Experimental results

Fe0.7Zn0.3V2O4 (polycrystal, spinel, approximate, in 0.01 T) by measurement -> Curie temperature 55 K
Sr2FeReO6 by measurement -> Curie temperature 400 K
Sr2NiReO6 by measurement -> Curie temperature 17 K
Er0.9Dy0.1 by measurement -> Curie temperature 31 K
YFe11TiN0.8 (I4/mmm, ThMn12 type) by measurement -> Curie temperature 742 K
Ni78Fe22 (fcc) by measurement -> Curie temperature 843 K
U3Al2Si3 (tetragonal, non-collinear order with net ferromagnetic moment in ab-plane) by measurement -> Curie temperature 36 K
La0.75Sr0.25Mn0.8Cr0.2O3 by measurement -> Curie temperature 278 K
CuCr2S4 by measurement -> Curie temperature 375 K
V(Cr(CN)6)0.86(H2O)2.8 by measurement -> Curie temperature 315 K
Ni0.4Mg0.6Fe2O4 (Fd-3m, ceramic, spinel, slowly cooled (annealed)) by measurement -> Curie temperature 733 K
Pt0.898Co0.102 by measurement -> Curie temperature 218 K
Cr3SeTe3 (ceramic) by measurement -> Curie temperature 214 K
Sr1.76La0.16Ba0.08FeMoO6 (I4/m, polycrystal, tetragonal double perovskite) by measurement -> Curie temperature 416 K
Dy by measurement -> Curie temperature 83.5 K
Zn2Ba2Fe12O22 (hexagonal ferrite (magnetoplumbite type)) by measurement -> Curie temperature 403 K
Ni2Mn1.4In0.56Si0.04 (polycrystal, austenite, austenite phase, transforms to martensite on cooling) by measurement -> Curie temperature 307 K
Fe (α) by measurement -> Curie temperature 1040 K
Fe3O4 (Fd-3m, magnetite, inverse spinel) by measurement -> Curie temperature 848.5 K
Ni0.43Pt0.57 by measurement -> Curie temperature 23 K
Fe84Mn6Zr10 (amorphous) by measurement -> Curie temperature 218 K
MnCo0.53Fe0.47P (Pnma, TiNiSi type, approximate, ferromagnetic phase above antiferromagnetic one, at 0.1 T) by measurement -> Curie temperature 350 K
Er0.20Dy0.80 (approximate) by measurement -> Curie temperature 40 K
Fe2MnSi by measurement -> Curie temperature 219 K
CeCo12B6 (R-3m, SrNi12B6 type) by measurement -> Curie temperature 154 K
Y2Co14B by measurement -> Curie temperature 1012 K
Ni2MnGa0.65Fe0.35 (coincides with martensitic transition) by measurement -> Curie temperature 431 K
ThNi2Fe3 by measurement -> Curie temperature 420 K
EuB6 (Pm-3m, CaB6 type) by measurement -> Curie temperature 13.7 K
NiFe2O4 (Fd-3m, inverse spinel, approximate) by measurement -> Curie temperature 900 K
GdZn0.85In0.15 by measurement -> Curie temperature 224 K
YCo5 by measurement -> Curie temperature 987 K